W (dilute layer, chemisorption, for Rb) by measurement -> heat of adsorption 60 kcal/mol
Pt ((111) face, metal-H bond strength, flat terrace sites, for H) by measurement -> heat of adsorption 56.3 kcal/mol
Mn (film, evaporated film, initial heat, for O2, 298 K) by measurement -> heat of adsorption 150 kcal/mol
Ni ((100) face, per C atom, p(2x2) structure, fourfold site, for C) by measurement -> heat of adsorption 169 kcal/mol
W ((123) face, for H2) by measurement -> heat of adsorption 39 kcal/mol
Nb (for O) by measurement -> heat of adsorption 168 kcal/mol
Cu2O (initial heat, oxidized surface, for H2, 298 K) by measurement -> heat of adsorption 42 kcal/mol
Pt (region around (110), initial low coverage (maximum value), for Xe) by measurement -> heat of adsorption 7.1 kcal/mol
Au (film, initial heat, evaporated film, for C2H2) by measurement -> heat of adsorption 21 kcal/mol
Fe (film, initial heat, evaporated film, for NH3) by measurement -> heat of adsorption 45 kcal/mol
Pd (per O atom relative to free atom, averaged, densest face, for O) by measurement -> heat of adsorption 84 kcal/mol
Cs0.55Na0.37(AlO2)(SiO2)1.34 (zeolite X, zero coverage, evacuated at 400 C, partly decationized, for C2H6) by measurement -> heat of adsorption 6.7 kcal/mol
Cr2O3 (initial heat, low coverage, for H2, 90 K) by measurement -> heat of adsorption 5.1 kcal/mol
Pd ((111) face, initial, zero coverage, for CO) by measurement -> heat of adsorption 34 kcal/mol
C (powder, graphite, graphitized carbon black MT (3100), isosteric, extrapolated to zero coverage, approximate, for Xe) by measurement -> heat of adsorption 4 kcal/mol
CoO (slow chemisorption, probably dissociative, for N2O) by measurement -> heat of adsorption 50 kcal/mol
BN (powder, hexagonal, converted to 0 K, heterogeneous surface, for C6H12) by measurement -> heat of adsorption 10.2 kcal/mol
CoCl2 (zero surface coverage, for m-xylene, 323 to 353 K) by measurement -> heat of adsorption 12.3 kcal/mol
Cr2O3 (chemisorption, low coverage, surface pre-oxidized in oxygen, for H2, 298 K) by measurement -> heat of adsorption 72 kcal/mol
Ta (for O2) by measurement -> heat of adsorption 214 kcal/mol
Ni ((111) face, fcc, for O) by measurement -> heat of adsorption 115 kcal/mol
C (powder, graphite, graphitized carbon black (Sterling MT), for benzene C6H6) by measurement -> heat of adsorption 9.8 kcal/mol
Cu2O (initial heat, before slow further heat evolution, for SO2, 298 K) by measurement -> heat of adsorption 26 kcal/mol
Mo (film, initial heat, polycrystalline film, for CO) by measurement -> heat of adsorption 75 kcal/mol
Pt ((111) face, binding energy of adsorbate to surface, for H) by measurement -> heat of adsorption 57 kcal/mol
CsCl (powder, chemisorption, small samples of about 0.1 mg, possible complex formation, for SbCl3) by measurement -> heat of adsorption 31.2 kcal/mol
Mo ((110) face, metal-N bond energy, per N atom relative to free N atoms, for N) by measurement -> heat of adsorption 153 kcal/mol
W ((110) face, beta state, for N2) by measurement -> heat of adsorption 79 kcal/mol
Ta (film, for H2, 300 K) by measurement -> heat of adsorption 30 kcal/mol
C (powder, graphite, graphitized thermal carbon black, for toluene, 373 K) by measurement -> heat of adsorption 11.6 kcal/mol
BN (powder, hexagonal, converted to 0 K, heterogeneous surface, for C8H18) by measurement -> heat of adsorption 15.6 kcal/mol
Cu ((110) face, for H2O) by measurement -> heat of adsorption 14 kcal/mol